Experimental results

## Ti (2p1/2, for Ti)
Measured results
core-level binding energy: 460.3 eV

## Cr (M1, for Cr)
Measured results
core-level binding energy: 74 eV

## CdS (3d5/2, standard, for Cd)
Measured results
core-level binding energy: 405.3 eV

## ZrO2 (amorphous, film, O 1s, for O)
Measured results
core-level binding energy: 530.2 eV

## Sc (2p1/2, relative to vacuum level (work function added), for Sc)
Measured results
core-level binding energy: 407.08 eV

## Co (3s main peak, for Co)
Measured results
core-level binding energy: 101 eV

## Bi2WO6 (powder, orthorhombic, 4f7/2, for W)
Measured results
core-level binding energy: 35.3 eV

## V2O5 (powder, shcherbinaite, 2p3/2, V5+ component, for V)
Measured results
core-level binding energy: 517.5 eV

## SiC (F-43m, film, (111) face, 3C, C 1s, Si-rich surface after annealing under Si flux, for C)
Measured results
core-level binding energy: 283.1 eV

## Ti3C2 (C 1s, C-Ti bond, referenced to C-C at 284.6 eV, exfoliated nanosheets with some O/OH termination, for C)
Measured results
core-level binding energy: 281.4 eV

## SnS2 (film, 2p3/2, few-layer CVD flakes on SiO2/Si, for S)
Measured results
core-level binding energy: 161.8 eV

## Ta2O5 (O 1s, for O)
Measured results
core-level binding energy: 530.5 eV

## Si (2p, approximate, Si-Si bonding state, for Si)
Measured results
core-level binding energy: 99 eV

## Ba (4p1/2, for Ba)
Measured results
core-level binding energy: 192 eV

## Ni (2p3/2, approximate, referenced to C 1s = 284.6 eV, for Ni)
Measured results
core-level binding energy: 852.5 eV

## FeOOH (film, O 1s, in outer corrosion film on steel, for O)
Measured results
core-level binding energy: 530.28 eV